Values from experiment

La0.7Ba0.3MnO3 (Pnma, polycrystal, orthorhombic perovskite, approximate, onset of sharp rise in field-cooled magnetization at 500 Oe) | lab-measured | Curie temperature 340 K
PrFe10SiC0.5 | lab-measured | Curie temperature 430 K
Er0.95Ho0.05 | lab-measured | Curie temperature 21 K
Ni52Mn24Ga24 | lab-measured | Curie temperature 350 K
HoFe4P12 (Im-3, filled skutterudite) | lab-measured | Curie temperature 5 K
CeRu2Ge2 (ferromagnetic below this, antiferromagnetic above) | lab-measured | Curie temperature 7.4 K
Mn0.5Mg0.5Fe2O4 (polycrystal) | lab-measured | Curie temperature 543 K
YCo12B6 (polycrystal, SrNi12B6 type) | lab-measured | Curie temperature 151.5 K
Y1.2Ce0.8Fe17 (rhombohedral) | lab-measured | Curie temperature 253 K
PrFe11TiN1.6 (tetragonal) | lab-measured | Curie temperature 719 K
Dy (P63/mmc, hcp, first-order transition from spiral to ferromagnetic) | lab-measured | Curie temperature 87 K
CeGa2 (AlB2 type, first-order transition from antiferromagnetic to ferromagnetic phase) | lab-measured | Curie temperature 8.4 K
Er0.928Gd0.072 (to conical ferromagnet, on warming) | lab-measured | Curie temperature 59 K
Ni | lab-measured | Curie temperature 628 K
Zn0.95Mn0.05O (film, PLD film on ZnO) | lab-measured | Curie temperature 250 K
Ni0.89V0.11 (approximate, transition not sharp, agrees with low-field susceptibility) | lab-measured | Curie temperature 6 K
Pd0.998Fe0.002 (approximate, hydrogen-free) | lab-measured | Curie temperature 2.5 K
TbTiO3 (perovskite) | lab-measured | Curie temperature 49 K
Gd0.56Ti0.44 (amorphous) | lab-measured | Curie temperature 88 K
Pt1.01Mn0.99Sn (water-quenched) | lab-measured | Curie temperature 360 K
EuO (Fm-3m, rocksalt) | lab-measured | Curie temperature 69.2 K
Tb (helimagnetic to ferromagnetic transition) | lab-measured | Curie temperature 219.8 K
Sr2CrMoO6 | lab-measured | Curie temperature 420 K
Tb (P63/mmc, α-cph, from antiferromagnetic state) | lab-measured | Curie temperature 219.5 K
SrRuO3 (film, approximate, polycrystalline thin film on MgO) | lab-measured | Curie temperature 150 K
SmFe8Co2Si2 (I4/mmm, ThMn12 type) | lab-measured | Curie temperature 714 K
Ni45Co5Mn36.7In13.3 (Fm-3m, L2_1 austenite) | lab-measured | Curie temperature 382 K
La0.83Sr0.13MnO2.98 (R-3c, rhombohedral perovskite) | lab-measured | Curie temperature 310 K
Sr0.8Ca0.2CoO3 | lab-measured | Curie temperature 286 K
La0.5Ca0.5MnO3 (on cooling; ferromagnetic only above charge-ordering transition, phase separated) | lab-measured | Curie temperature 220 K
Cr3Te4 (nanosheet 22.5 nm thick, maximum over thickness) | lab-measured | Curie temperature 235 K
Tb5Si2Ge2 (M) | lab-measured | Curie temperature 112 K